Reported measurements

## Rb4Cu16I7Cl13 (cubic)
Measured results
density: 4.47 g/cm³

## S (amorphous)
Measured results
density: 1.96 g/cm³

## Mg2Pb (583 K)
Measured results
density: 5.034 g/cm³

## Er2(SO4)3 (Pbcn, orthorhombic)
Measured results
density: 3.678 g/cm³

## Al (99.5% commercial purity, 298 K)
Measured results
density: 2.71 g/cm³

## Os2B5
Measured results
density: 15.234 g/cm³

## HIO3 (α)
Measured results
density: 4.63 g/cm³

## Ca4Al8Si28O72(H2O)28 (stellerite, natural, orthorhombic, Ca4.01Na0.22Al8.11Si27.83)
Measured results
density: 2.13 g/cm³

## Ca(OH)2 (hexagonal)
Measured results
density: 2.2 g/cm³

## ZnSnAs2 (F-43m, sphalerite, high-temperature)
Measured results
density: 5.53 g/cm³

## Lu2SiO5 (monoclinic, Ce-doped scintillator host)
Measured results
density: 7.4 g/cm³

## BaSO4 (powder, barite, typical pigment, from specific gravity)
Measured results
density: 4.4 g/cm³

## Pb4Cu(SO4)2(OH)6 (chenite, measured specific gravity)
Measured results
density: 5.98 g/cm³

## NaCl (halite)
Measured results
density: 2.2 g/cm³

## Sb (trigonal, 273.15 K)
Measured results
density: 6.697 g/cm³

## NaCa3(UO2)(SO4)(CO3)3F(H2O)10 (Cmmm, schroeckingerite)
Measured results
density: 2.55 g/cm³

## Cs2CdGe3S8 (orthorhombic, from X-ray cell)
Measured results
density: 3.571 g/cm³

## SiC (P63mc, 4H)
Measured results
density: 3.16 g/cm³

## Cs2ZnGe3S8 (monoclinic, X-ray density)
Measured results
density: 3.468 g/cm³

## ThOS (P4/nmm, PbFCl type, X-ray density)
Measured results
density: 8.78 g/cm³

## Pb2As2O5 (P21/c, paulmooreite)
Measured results
density: 6.95 g/cm³

## Fe3O4 (magnetite, specific gravity)
Measured results
density: 5.18 g/cm³

## BeAl2O4 (Pnma, chrysoberyl, Cr-doped (alexandrite))
Measured results
density: 3.69 g/cm³

## Na2Sr2Al2(PO4)F9 (P21/c, boggildite)
Measured results
density: 3.692 g/cm³

## C (amorphous)
Measured results
density: 1.88 g/cm³

## ZrSiO4 (I41/amd, zircon, specific gravity, non-metamict)
Measured results
density: 4.7 g/cm³

## K2Sn2S5 (monoclinic, calculated from the measured cell)
Measured results
density: 3.33 g/cm³

## RbCr(SO4)2(H2O)12 (alum)
Measured results
density: 1.946 g/cm³

## CO2 (solid, solid at -79 C, 194 K)
Measured results
density: 1.56 g/cm³

## Sm (α, rhombohedral, 298 K)
Measured results
density: 7.536 g/cm³

## Ca(ClO3)2(H2O)2 (293 K)
Measured results
density: 2.71 g/cm³

## KAu(CN)2 (298 K)
Measured results
density: 3.45 g/cm³